Values from experiment

FeAl2O4 (298 to 773 K) by measurement -> linear thermal expansion coefficient 8 10⁻⁶/K
Mg (polycrystal, microcrystalline, extrapolated to 20 °C, 293 K) by measurement -> linear thermal expansion coefficient 24.38 10⁻⁶/K
SrTiO3 (300 to 1000 K) by measurement -> linear thermal expansion coefficient 11.1 10⁻⁶/K
TiC (cubic) by measurement -> linear thermal expansion coefficient 7.6 10⁻⁶/K
Mo (773 K) by measurement -> linear thermal expansion coefficient 6.2 10⁻⁶/K
As2Se3 (amorphous) by measurement -> linear thermal expansion coefficient 24.6 10⁻⁶/K
Mn1.57Co0.93Cu0.5O4 (spinel) by measurement -> linear thermal expansion coefficient 12.7 10⁻⁶/K
MoSi2 (mean from room temperature to an upper limit between 1205 and 1580 C) by measurement -> linear thermal expansion coefficient 9.18 10⁻⁶/K
ZrO2 (monoclinic, 99.7% purity, along c, 1073 to 1273 K) by measurement -> linear thermal expansion coefficient 14.2 10⁻⁶/K
Y2(WO4)3 (orthorhombic, along c, 15 to 1073 K) by measurement -> linear thermal expansion coefficient -7.97 10⁻⁶/K
B4C by measurement -> linear thermal expansion coefficient 3.5 10⁻⁶/K
ZrB2 (ceramic, hexagonal, indicative value, 298 to 1273 K) by measurement -> linear thermal expansion coefficient 6.8 10⁻⁶/K
PuO2 (1048 to 1223 K) by measurement -> linear thermal expansion coefficient 14.38 10⁻⁶/K
CaMoO4 (I41/a, polycrystal, scheelite, 298 to 1123 K) by measurement -> linear thermal expansion coefficient 15.9 10⁻⁶/K
InN (P63mc, wurtzite, approximate, along a, 300 K) by measurement -> linear thermal expansion coefficient 3.8 10⁻⁶/K
V2AlC (along c) by measurement -> linear thermal expansion coefficient 10 10⁻⁶/K
SmBaCo2O5 (orthorhombic layered double perovskite, oxygen content 5+delta, 373 to 1073 K) by measurement -> linear thermal expansion coefficient 21.6 10⁻⁶/K
AlAg2 (polycrystal, polycrystalline average derived from measured a- and c-axis expansion, 293 K) by measurement -> linear thermal expansion coefficient 23 10⁻⁶/K
SiO2 (amorphous, film, CVD from TEOS at 700 C) by measurement -> linear thermal expansion coefficient 0.64 10⁻⁶/K
Al2O3 (ceramic, 99.7% purity, sintered) by measurement -> linear thermal expansion coefficient 8.5 10⁻⁶/K
MgSiO3 (protoenstatite, mean up to 1000 C, approximate) by measurement -> linear thermal expansion coefficient 9.8 10⁻⁶/K
MgO (Fm-3m, periclase, rock salt type) by measurement -> linear thermal expansion coefficient 11.52 10⁻⁶/K
Y3Al5O12 (garnet, Nd-doped, 300 K) by measurement -> linear thermal expansion coefficient 6 10⁻⁶/K
Sn (white, 200 K) by measurement -> linear thermal expansion coefficient 19.6 10⁻⁶/K
Cd (hexagonal, in the basal plane, 298 K) by measurement -> linear thermal expansion coefficient 20.4 10⁻⁶/K
CoSi (300 to 1073 K) by measurement -> linear thermal expansion coefficient 10.6 10⁻⁶/K
TiC (293 K) by measurement -> linear thermal expansion coefficient 5.6 10⁻⁶/K
Ni (400 K) by measurement -> linear thermal expansion coefficient 13.8 10⁻⁶/K
Y2.7Yb0.3Al5O12 (Ia-3d, garnet, 10 at% Yb-doped) by measurement -> linear thermal expansion coefficient 8.18 10⁻⁶/K
Al2O3 (R-3c, α, rhombohedral, along a) by measurement -> linear thermal expansion coefficient 7.5 10⁻⁶/K
Zr2Be17 (mean, 80-1200 F, 300 to 922 K) by measurement -> linear thermal expansion coefficient 12.6 10⁻⁶/K
Ge2Se3 (amorphous, glass, below Tg, 300 to 500 K) by measurement -> linear thermal expansion coefficient 12.2 10⁻⁶/K